Values from experiment

Fe (commercially pure (Armco or Norway) iron, approximate average) by measurement -> saturation magnetisation 2.16 T
Sm3Fe5O12 (Ia-3d, garnet, 300 K) by measurement -> saturation magnetisation 0.1762 T